[measured] Na2HPO4(H2O)12 (mean over range, 275 to 308 K): heat capacity = 133.3 cal/(mol K)
[measured] CBr4 (α, 298 K): heat capacity = 34.5 cal/(mol K)
[measured] V2O3 (298 K): heat capacity = 24.8 cal/(mol K)
[measured] Pb3(PO4)2 (298 K): heat capacity = 61.9 cal/(mol K)
[measured] NiSO4(H2O)6 (green form, 298 K): heat capacity = 78.36 cal/(mol K)
[measured] Mn0.37Si0.63 (293 K): heat capacity = 5.19 cal/(mol K)
[measured] B2O3 (298 K): heat capacity = 14.88 cal/(mol K)
[measured] Na (bcc, 293 K): heat capacity = 6.74 cal/(mol K)
[measured] ZnFe2O4 (Fd-3m, spinel, 298 K): heat capacity = 34.3 cal/(mol K)
[measured] TeO2 (298 K): heat capacity = 15.268 cal/(mol K)
[measured] Cr3C2 (293 K): heat capacity = 23.38 cal/(mol K)
[measured] Th (α, 298 K): heat capacity = 6.53 cal/(mol K)
[measured] Mo (298 K): heat capacity = 5.727 cal/(mol K)
[measured] TiS2 (α, 298 K): heat capacity = 16.231 cal/(mol K)
[measured] HgI2 (α, constant Cp given for whole range, 298 to 403 K): heat capacity = 18.5 cal/(mol K)
[measured] SrO2 (298.15 K): heat capacity = 16.5 cal/(mol K)
[measured] Am (298 K): heat capacity = 5.97 cal/(mol K)
[measured] NiS (298 K): heat capacity = 11.26 cal/(mol K)
[measured] Pr: heat capacity = 6.45 cal/(mol K)
[measured] Se (metallic, α, 298 K): heat capacity = 6.06 cal/(mol K)
[measured] CuSO4(H2O) (A, 298 K): heat capacity = 31.305 cal/(mol K)
[measured] Na2Si2O5 (SOL-A, 298 K): heat capacity = 37.404 cal/(mol K)
[measured] Pr (α, 298 K): heat capacity = 6.567 cal/(mol K)
[measured] NH4ClO4 (solid, 298 K): heat capacity = 30.6 cal/(mol K)
[measured] Fe (α, 300 K): heat capacity = 6.05 cal/(mol K)
[measured] NaNO3 (II, 298 K): heat capacity = 22.24 cal/(mol K)
[measured] TaC (extrapolated to 298.15 K; 6.26% total carbon, free carbon content uncertain, 298.15 K): heat capacity = 8.764 cal/(mol K)
[measured] P (yellow, 286 to 309 K): heat capacity = 6.12 cal/(mol K)
[measured] WC (298 K): heat capacity = 8.45 cal/(mol K)
[measured] Cu2Te (Z, 298 K): heat capacity = 18.116 cal/(mol K)
[measured] La (SOL-A, 298 K): heat capacity = 6.486 cal/(mol K)
[measured] HgCl (298 K): heat capacity = 12.15 cal/(mol K)